Laboratory data

formula, source, transverse speed of sound [km/s]
NaF (along [110]), experimental, 3.17
"CdTe (F-43m, zincblende, along [111])", experimental, 1.45
"Mn3Al2Si3O12 (garnet, Hill average of single-crystal constants, 298 K)", experimental, 4.723
V, experimental, 2.69
"RbMnF3 (Pm-3m, cubic perovskite, Hill average of single-crystal elastic constants, 295 K)", experimental, 2.811
Rh, experimental, 3.64
NaF (along [111]), experimental, 3.46
"(Mn0.06Fe0.74Mg0.13Ca0.07)3Al2Si3O12 (Ia-3d, garnet, displacement along [1-10], along [110])", experimental, 4.77
Be, experimental, 8.5
SiC (approximate), experimental, 7.27
Si, experimental, 5.5
"SiC (ceramic, pressureless sintered Regular Hexoloy, residual porosity, density 3.152 g/cm3)", experimental, 7.62
"Be (polycrystal, sintered)", experimental, 8.97
"KI (polarized along [1-10], along [110], 293 K)", experimental, 1.89
"Th (cubic, along [100], 298 K)", experimental, 2.02
"CdI2 (P-3m1, CdI2 type, Hill average from single-crystal constants, 298 K)", experimental, 1.224